Measured properties

[measured] Fe2O3 (R-3c, hematite, nominally dry, for O): activation energy of diffusion = 405 kJ/mol